Reported measurements

KH2PO4 (along a, 300 to 420 K) was studied experimentally, and its linear thermal expansion coefficient equals 26.9 10⁻⁶/K.
GaNi (provisional recommended values, 100 K) was studied experimentally, and its linear thermal expansion coefficient equals 11.9 10⁻⁶/K.
BaZrO3 (298 to 1273 K) was studied experimentally, and its linear thermal expansion coefficient equals 8.52 10⁻⁶/K.
As measured, CsCl (polycrystal, 273 K) is found to have a linear thermal expansion coefficient of 54 10⁻⁶/K.
Sr2Fe1.5Mo0.5O6 (perovskite, oxygen-deficient, in air, 473 to 983 K) was studied experimentally, and its linear thermal expansion coefficient equals 14.1 10⁻⁶/K.
Al (99.5% purity, 273 to 373 K) was studied experimentally, and its linear thermal expansion coefficient equals 23.8 10⁻⁶/K.
As measured, GaN (along c) is found to have a linear thermal expansion coefficient of 4.47 10⁻⁶/K.
Cr2AlC (polycrystal, 211 MAX phase) was studied experimentally, and its linear thermal expansion coefficient equals 13.3 10⁻⁶/K.
As measured, Ta (600 K) is found to have a linear thermal expansion coefficient of 6.95 10⁻⁶/K.
As measured, Cu (typical commercial-purity value) is found to have a linear thermal expansion coefficient of 16.6 10⁻⁶/K.
As measured, Sn (tetragonal, 293 K) is found to have a linear thermal expansion coefficient of 23.4 10⁻⁶/K.
V2AlC (211 MAX phase, along a) was studied experimentally, and its linear thermal expansion coefficient equals 9.1 10⁻⁶/K.
SiO2 (β quartz, mean from room temperature, includes α-β transition, 298 to 1273 K) was studied experimentally, and its linear thermal expansion coefficient equals 14.58 10⁻⁶/K.
As measured, Al(OH)3 (gibbsite, perpendicular to b and c, along a*) is found to have a linear thermal expansion coefficient of 16.55 10⁻⁶/K.
Pb (99.9% pure, 293 to 373 K) was studied experimentally, and its linear thermal expansion coefficient equals 29.1 10⁻⁶/K.
Sm (trigonal, 673 to 973 K) was studied experimentally, and its linear thermal expansion coefficient equals 10.6 10⁻⁶/K.
As measured, ZrO2 (approximate, 143 to 193 K) is found to have a linear thermal expansion coefficient of 2 10⁻⁶/K.
As measured, Os (powder, hexagonal, along a, 823 K) is found to have a linear thermal expansion coefficient of 5.8 10⁻⁶/K.
Ta (297 to 1870 K) was studied experimentally, and its linear thermal expansion coefficient equals 7.65 10⁻⁶/K.
CaS (Fm-3m, NaCl type, 273 to 1123 K) was studied experimentally, and its linear thermal expansion coefficient equals 14.7 10⁻⁶/K.
As measured, Mg(OH)2 (hexagonal, along c, 298 K) is found to have a linear thermal expansion coefficient of 45 10⁻⁶/K.
Zn (in the basal plane, 93 to 133 K) was studied experimentally, and its linear thermal expansion coefficient equals 5 10⁻⁶/K.
As measured, Cu2SnS3 (cubic, 300 K) is found to have a linear thermal expansion coefficient of 7.8 10⁻⁶/K.
As measured, Mo5SiB2 (T2, tetragonal D8, 1573 K) is found to have a linear thermal expansion coefficient of 8.5 10⁻⁶/K.